Laboratory data

PbO (film, effective, converse effect, exfoliated) | measured | piezoelectric coefficient d11 3.9 pC/N